The conduction band of TiO2 (rutile) lies about 3.0 eV above its valence band. What is the bandgap of Nb0.1Ti0.9? It has none, as it is a metal.